formula	activation energy of diffusion (experimental) [kcal/mol]
Ag0.72Cd0.28 (for Ag, 773 to 1173 K)	37.25
Al (for Ag, 615 to 883 K)	28
Fe (Fm-3m, γ (austenite), 1.1 wt% C, for C, 1173 to 1523 K)	36.6
Ti (polycrystal, β, second of two Arrhenius terms, for Cr, 1223 to 1873 K)	61
Tl (P63/mmc, hcp, for Ag, along c, 358 to 499 K)	11.2
W (polycrystal, for Re, 2373 to 2673 K)	141
Zn (polycrystal, for Zn)	20.5
Ti (polycrystal, β, high-activation-energy term of two-exponential fit, for Fe, 1193 to 1923 K)	60.7